ReSi1.75 has a 0.15 eV band gap. Gadolinium disilicide (GdSi₂) has no band gap: it is a metal.